- Au (bulk): heat capacity (lab-measured) 25 J/(mol K)
- Si (diamond, 298 K): heat capacity (lab-measured) 20 J/(mol K)
- Fe (historical Dulong-Petit data): heat capacity (lab-measured) 26 J/(mol K)
- Cu2Te (298.15 K): heat capacity (lab-measured) 76 J/(mol K)
- LiBO2 (298.15 K): heat capacity (lab-measured) 60 J/(mol K)
- Al2O3 (at 273 or 293 K): heat capacity (lab-measured) 79 J/(mol K)
- Au (historical Dulong-Petit data): heat capacity (lab-measured) 25 J/(mol K)
- CaCO3 (R-3c, calcite, 293 K): heat capacity (lab-measured) 83 J/(mol K)
- MgNi2 (298 K): heat capacity (lab-measured) 74 J/(mol K)
- Ti (mean over 0-100 C, 273 to 373 K): heat capacity (lab-measured) 25 J/(mol K)
- Y (from polynomial fit against temperature, 298 K): heat capacity (lab-measured) 26 J/(mol K)
- Ba (298 K): heat capacity (lab-measured) 26 J/(mol K)
- NaClO4 (Cmcm, orthorhombic, 298 K): heat capacity (lab-measured) 111 J/(mol K)
- VCl2 (298.15 K): heat capacity (lab-measured) 72 J/(mol K)
- Be(OH)2 (α): heat capacity (lab-measured) 66 J/(mol K)
- Dy2O3 (298 K): heat capacity (lab-measured) 116 J/(mol K)
- SiO2 (amorphous, fused silica glass, 300 K): heat capacity (lab-measured) 45 J/(mol K)
- BaCl2 (298.15 K): heat capacity (lab-measured) 75 J/(mol K)
- Ca2SiO4 (298 K): heat capacity (lab-measured) 129 J/(mol K)
- Ce (fcc): heat capacity (lab-measured) 26 J/(mol K)
- MgO (fused, 99.9% pure, 298 K): heat capacity (lab-measured) 37 J/(mol K)
- InP (F-43m, zincblende, labelled c_v, 300 K): heat capacity (lab-measured) 45 J/(mol K)
- U (298 K): heat capacity (lab-measured) 28 J/(mol K)
- Sn (white, mean over range, 273 to 373 K): heat capacity (lab-measured) 27 J/(mol K)